compound	Schottky defect formation energy (lab-measured) [eV]
PbS (singly ionised vacancy pair, from Arrhenius slope, 1000 to 1200 K)	1.6
KCl (per vacancy pair)	2.49
CsBr (per vacancy pair)	2
KCl (Fm-3m, NaCl structure)	2.59